Reported measurements

Q: What unit cell has been measured for YCo2 (Fd-3m)?
A: a = 7.231 Å.

Q: What unit cell has been measured for La0.975Ce0.025Sr2AlO5 (I4/mcm)?
A: a = 6.886 Å, c = 11.061 Å.

Q: What unit cell has been measured for La0.6Sr0.4Co0.8Fe0.2O2.82 (Pm-3m, cubic perovskite, reduced at 900 C in H2/Ar and quenched)?
A: a = 3.858 Å.

Q: What unit cell has been measured for Ba0.86Sr0.14Ti0.9Zr0.1O3 (ceramic, cubic)?
A: a = 4.005 Å.